Table 5. Band gap of some solids
Material	E_g (eV)
NdVO4 (zircon)	3.72
W3P	0